Experimental results

Task: give the experimental result for SiC (R3m, 15R).
Answer: density 3.2 g/cm³

Task: give the experimental result for RbBr (180 K).
Answer: density 3.4 g/cm³

Task: give the experimental result for Au (natural mineral, given as specific gravity).
Answer: density 19 g/cm³

Task: give the experimental result for Ce (293 K).
Answer: density 6.8 g/cm³

Task: give the experimental result for H3PMo12O40(H2O)28.
Answer: density 2.5 g/cm³

Task: give the experimental result for Ti(IO3)4 (305 K).
Answer: density 4.1 g/cm³

Task: give the experimental result for Ni (from specific gravity).
Answer: density 8.9 g/cm³

Q: What density has been measured for Ce0.66Er2.34Ge1.28S7 (hexagonal)?
A: 5.5 g/cm³.

Q: What density has been measured for CdSO4(H2O) (P21/c, X-ray density)?
A: 3.8 g/cm³.

Q: What density has been measured for Cu2S (β, cubic CaF2 type)?
A: 5.6 g/cm³.

Task: give the experimental result for Er (293 K).
Answer: density 9 g/cm³

Task: give the experimental result for CaSn3 (273 K).
Answer: density 6 g/cm³

Task: give the experimental result for Gd4O4Se3 (X-ray density).
Answer: density 7.5 g/cm³

Task: give the experimental result for I2 (333 K).
Answer: density 4.9 g/cm³

Q: What density has been measured for KNO3AgNO3 (monoclinic)?
A: 3.2 g/cm³.

Task: give the experimental result for Na12Al12Si12O48(H2O)19 (P63/mmc, LOSOD zeolite).
Answer: density 2.2 g/cm³